Reported measurements

Experiment gives ZnO (film, 2.3e+20 carriers per cm³, Al-doped, RF sputtered at 200 W) an electron mobility of 0.74 cm²/(V s).

Experiment gives Al0.24Ga0.76As (film, not intentionally doped, n(300 K) = 1.3e16 cm-3, MOVPE with N2 carrier gas, Hall, 77 K) an electron mobility of 4470 cm²/(V s).

Experiment gives C24K (average carrier mobility, donor graphite intercalation compound, in the basal plane, 300 K) an electron mobility of 250 cm²/(V s).

Experiments find that GaAs (F-43m, zincblende, drift, 300 K) has an electron mobility of 8000 cm²/(V s).

Experiments find that ZnTe (undoped, 300 K) has an electron mobility of 73 cm²/(V s).

Experiment gives SiC (P63mc, 2.5e+17 carriers per cm³, 6H, n-type, sublimation grown, Hall, 293 K) an electron mobility of 120 cm²/(V s).

Experiments find that ZnO (film, 1e+17 carriers per cm³, n-type, as-deposited, c-axis-oriented film, in the basal plane, Hall, 300 K) has an electron mobility of 16.1 cm²/(V s).

Experiments find that Ga0.47In0.53As (film, lattice-matched to InP, undoped, 77 K) has an electron mobility of 155000 cm²/(V s).

Experiments find that Si (intrinsic (lattice) mobility, Hall, 298 K) has an electron mobility of 1610 cm²/(V s).

Experiment gives PbSe (Fm-3m, NaCl type) an electron mobility of 1800 cm²/(V s).

Experiment gives C (Fd-3m, film, diamond, n-type, P-doped 3e18 cm-3, {111} homoepitaxial CVD film, Hall, 298 K) an electron mobility of 180 cm²/(V s).

Experiments find that SiC (P63mc, 4H, n-type, N-doped, annealed at 2300 C, 300 K) has an electron mobility of 700 cm²/(V s).